Experimental results

By experiment, one obtains for Mg4(SO4)3(OH)2(H2O) (I41/amd, caminite) a unit cell of a = 5.242 Å, c = 12.995 Å.
By experiment, one obtains for ScNiAl (P63/mmc, MgZn2 type) a unit cell of a = 5.12 Å, c = 8.2 Å.